Reported measurements

VF3 (R-3c) by measurement -> unit cell a = 5.17 Å, c = 13.44 Å
CaSm0.5Ta0.5O3 (monoclinic perovskite) by measurement -> unit cell a = 4.05 Å, b = 4.04 Å, c = 4.05 Å
Ag0.598Zn0.402 (Fm-3m, fcc (A1), solid solution at solubility limit) by measurement -> unit cell a = 4.02 Å
CoSb2O6 (P42/mnm, trirutile) by measurement -> unit cell a = 4.65 Å, c = 9.28 Å